{"formula": "CoO (Fm-3m, rock-salt, high and intermediate temperatures, above 284 K)", "source": "experimental", "unit cell": "a = 4.26 Å"}
{"formula": "Ce2SiO4Se (orthorhombic, 153 K)", "source": "experimental", "unit cell": "a = 6.225 Å, b = 7.235 Å, c = 11.074 Å"}
{"formula": "Tl2BaFe(NO2)6 (J2_1 or related structure)", "source": "experimental", "unit cell": "a = 10.55 Å"}
{"formula": "NbBe3 (R-3m, NbBe3 type)", "source": "experimental", "unit cell": "c = 21.05 Å"}
{"formula": "Mn (I-43m, α, 298 K)", "source": "experimental", "unit cell": "a = 8.89 Å"}
{"formula": "AgBi3S5 (pavonite, A2/m setting)", "source": "experimental", "unit cell": "a = 16.34 Å, b = 4.03 Å, c = 13.35 Å"}
{"formula": "ThGeO4 (I41/amd, zircon (β), thermally prepared)", "source": "experimental", "unit cell": "a = 7.234 Å"}
{"formula": "Cs3Rh(NO2)6 (J2_1 or related structure)", "source": "experimental", "unit cell": "a = 11.3 Å"}
{"formula": "Zn(OH)2(H2O)0.5 (δ, orthorhombic)", "source": "experimental", "unit cell": "a = 13.24 Å, b = 6.42 Å, c = 34 Å"}
{"formula": "Mg7(PO4)2(OH)8 (raadeite)", "source": "experimental", "unit cell": "a = 5.25 Å, b = 11.647 Å, c = 9.655 Å"}
{"formula": "Ca5(PO4)3OH (P63/m, hydroxylapatite, 298 K)", "source": "experimental", "unit cell": "a = 9.432 Å, c = 6.881 Å"}
{"formula": "GaI3 (orthorhombic)", "source": "experimental", "unit cell": "a = 18.29 Å, b = 5.94 Å, c = 6.09 Å"}
{"formula": "Pb7Sb8S19 (orthorhombic)", "source": "experimental", "unit cell": "a = 11.31 Å, b = 19.78 Å, c = 4.04 Å"}
{"formula": "(CaO)3(Al2O3)(CaHBO3)(H2O)11.5 (rhombohedral 6R polytype, hexagonal axes, after transformation on heating)", "source": "experimental", "unit cell": "c = 49.511 Å"}
{"formula": "PtZn2 (ζ, related to AlB2 type, at 64.7 at.% Zn, probably hexagonal)", "source": "experimental", "unit cell": "c = 2.744 Å"}
{"formula": "Se (γ, monoclinic)", "source": "experimental", "unit cell": "a = 15.018 Å, b = 14.713 Å, c = 8.789 Å"}
{"formula": "Ba4Sc3O7.5Fe2As2 (I4/mmm, 32522 type)", "source": "experimental", "unit cell": "a = 4.123 Å, c = 37.565 Å"}
{"formula": "(K0.88Na0.07Ca0.03)Fe2.4Ti0.22Mg0.12Mn0.05Al0.09Al1.2Si2.8O10(OH)1.4F0.22Cl0.05 (annite 1M)", "source": "experimental", "unit cell": "a = 5.386 Å, b = 9.324 Å, c = 10.268 Å"}
{"formula": "PdBr2 (monoclinic P2_1/c)", "source": "experimental", "unit cell": "a = 6.59 Å, b = 3.96 Å, c = 25.22 Å"}
{"formula": "KAlSi3O8 (orthoclase, 298 K)", "source": "experimental", "unit cell": "a = 8.562 Å, b = 12.996 Å, c = 7.193 Å"}
{"formula": "Ba3Fe26O41 (P63/mmc, Z, 298 K)", "source": "experimental", "unit cell": "a = 5.9 Å, c = 52.3 Å"}
{"formula": "Dy(OH)2Cl (1s monoclinic)", "source": "experimental", "unit cell": "b = 3.65 Å"}
{"formula": "Na (Im-3m, bcc)", "source": "experimental", "unit cell": "a = 4.23 Å"}
{"formula": "CoAl (Pm-3m, B2)", "source": "experimental", "unit cell": "a = 2.863 Å"}
{"formula": "CdTe (film, before CdCl2 activation, strained film)", "source": "experimental", "unit cell": "a = 6.498 Å"}
{"formula": "La0.6Sr0.4Co0.2Fe0.8O3 (R-3c, rhombohedral perovskite, before reduction, oxygen content nominal)", "source": "experimental", "unit cell": "a = 5.503 Å, c = 13.379 Å"}
{"formula": "NiP3 (Im-3, skutterudite)", "source": "experimental", "unit cell": "a = 7.819 Å"}
{"formula": "CaAl2Si2O7(OH)2(H2O) (lawsonite, approximate)", "source": "experimental", "unit cell": "a = 8.8 Å, c = 5.8 Å"}
{"formula": "CaTiO3 (orthorhombic perovskite, Pcmm axis setting, phase below 600 C)", "source": "experimental", "unit cell": "a = 5.37 Å, b = 7.64 Å, c = 5.44 Å"}
{"formula": "Mn (γ, face-centred tetragonal cell, electrolytic, 298 K)", "source": "experimental", "unit cell": "c = 3.54 Å"}
{"formula": "Co(NH3)4(H2P3O10)(H2O) (α,γ-bidentate isomer)", "source": "experimental", "unit cell": "a = 7.234 Å, b = 14.106 Å, c = 12.113 Å"}
{"formula": "K2CrF6 (cubic)", "source": "experimental", "unit cell": "a = 8.104 Å"}